Measured properties

- GaAs (GaAs layers of InGaAs/GaAs quantum well sample, photoreflectance, 300 K): band gap (lab-measured) 1.4 eV
- GaFeO3 (approximate value, photocatalyst powder): band gap (lab-measured) 2.7 eV
- ZnLa2Se4: band gap (lab-measured) 1.9 eV
- InAs (F-43m, zincblende, direct, optical, 0 K): band gap (lab-measured) 0.4 eV
- Tl4GeSe4: band gap (lab-measured) 1.6 eV
- EuO (Fm-3m, rocksalt): band gap (lab-measured) 1.1 eV
- BaSi2 (polycrystal, orthorhombic, resistivity vs temperature): band gap (lab-measured) 1.3 eV
- SiO2 (bulk): band gap (lab-measured) 8.6 eV
- GaP (indirect, X valley, extrapolated to 0 K, 0 K): band gap (lab-measured) 2.4 eV
- GaN (wurtzite, direct, 298 K): band gap (lab-measured) 3.4 eV
- ZnSe (direct, 0 K): band gap (lab-measured) 2.8 eV
- CuInS2 (I-42d, roquesite, direct, electroreflectance, 300 K): band gap (lab-measured) 1.5 eV
- Si3N4 (amorphous, film, 300 K): band gap (lab-measured) 5.3 eV
- SiC (P63mc, 4H, 4 K): band gap (lab-measured) 3.3 eV
- Ru2Ge3 (LT, thermal gap): band gap (lab-measured) 0.5 eV
- GaAs (direct, Varshni fit extrapolated to 0 K, spectral ellipsometry, 0 K): band gap (lab-measured) 1.5 eV
- CdTe (photoluminescence): band gap (lab-measured) 1.5 eV
- MgTe (F-43m, film, zinc blende, epitaxial film, photoluminescence, 298 K): band gap (lab-measured) 3.5 eV
- Si (approximate, 298 K): band gap (lab-measured) 1.1 eV
- CuInSe2 (I-42d, film, chalcopyrite, direct, depends on grain size, absorption, 300 K): band gap (lab-measured) 1.0 eV
- ZnSiAs2 (pseudodirect, 298 K): band gap (lab-measured) 1.7 eV
- Li3Ge3Se6 (triclinic): band gap (lab-measured) 2.1 eV
- KBi3S5 (approximate value): band gap (lab-measured) 1.3 eV
- GaAs (direct, extrapolated to 0 K (Varshni fit), 0 K): band gap (lab-measured) 1.5 eV
- CdS (film, predominantly hexagonal, chemical bath deposited, as grown, Cd-rich with hydroxide, fine-grained, electrolyte electroabsorption): band gap (lab-measured) 2.4 eV
- Cu2CdSnS4: band gap (lab-measured) 1.4 eV
- AgI: band gap (lab-measured) 2.8 eV
- Fe2O3 (R-3c, hematite): band gap (lab-measured) 2.1 eV
- AgBr (probably from optical gap): band gap (lab-measured) 2.8 eV
- SiC (α, 0 K): band gap (lab-measured) 3.0 eV
- Ga2O3 (REELS and optical transmittance): band gap (lab-measured) 4.6 eV
- K3WO3F3 (inter-band transition energy): band gap (lab-measured) 4.3 eV